## CuF2(H2O)2 (C2/m, at 589 nm, monoclinic, greatest principal value)
Measured results
refractive index: 1.5

## Pd (film, at 1100 nm)
Measured results
refractive index: 3.1

## CaSi5Al2O14(H2O)4 (at 589 nm, epistilbite, middle principal value)
Measured results
refractive index: 1.5

## KHo(SO4)2(H2O) (P21/c, at 488 nm, greatest principal value, 298 K)
Measured results
refractive index: 1.6

## CaMg(H2O)4Fe(OH)(PO4)2 (Pcca, at 589 nm, segelerite, middle principal value)
Measured results
refractive index: 1.6

## ZnGeP2 (I-42d, at 10600 nm, chalcopyrite)
Measured results
refractive index: 3.1

## Ba0.75Sr0.25Nb2O6 (P4bm, at 632.8 nm, in the basal plane)
Measured results
refractive index: 2.3

## CdTe (at 23350 nm, cubic, point group -43m)
Measured results
refractive index: 2.6

## Ce2(MoO4)3 (at 533 nm, tetragonal, in the basal plane)
Measured results
refractive index: 2.1

## MgAl2O4 (Fd-3m, at 589 nm, spinel, artificial)
Measured results
refractive index: 1.7

## C (Fd-3m, at 589 nm, diamond, yellow light, relative to air)
Measured results
refractive index: 2.4

## PbF2 (film, at 625.9 nm)
Measured results
refractive index: 1.8

## Ca6Al2(SO4)3(OH)12(H2O)24 (P63/mmc, at 589 nm, ettringite, in the basal plane)
Measured results
refractive index: 1.5

## ZrO2 (average over directions)
Measured results
refractive index: 2.2

## MgGa2O4 (Fd-3m, at 300 nm, spinel)
Measured results
refractive index: 2

## BaCl2(H2O)2 (monoclinic, red light, greatest principal value)
Measured results
refractive index: 1.7